Experiments find that ZnS (F-43m, sphalerite, Fe2+ impurity in ZnS, for Fe, 300 K) has a quadrupole splitting of 0.8 mm/s.

Experiments find that RuO2 (for Ru, 4.2 K) has a quadrupole splitting of 0.51 mm/s.

Experiment gives Ba7CuFe6F34 (C2/m, site 1 (8j), for Fe, 77 K) a quadrupole splitting of 0.66 mm/s.

Experiments find that SmFe4B4 (R1+eFe4B4 tetragonal (eta phase), approximate formula, slight rare-earth excess, for Fe, 300 K) has a quadrupole splitting of 0.566 mm/s.

Experiments find that FeSn1.95Sb0.05 (for Fe, 300 K) has a quadrupole splitting of 0.01 mm/s.

Experiment gives FeSO4 (for Fe, 80 K) a quadrupole splitting of 3.104 mm/s.

Experiment gives CaLaBa(Cu0.99Fe0.01)3O7 (P4/mmm, polycrystal, tetragonal, species G, fresh sample, for Fe, 298 K) a quadrupole splitting of 0.65 mm/s.

Experiment gives DyFe4B4 (R1+eFe4B4 tetragonal (eta phase), approximate formula, slight rare-earth excess, for Fe, 300 K) a quadrupole splitting of 0.532 mm/s.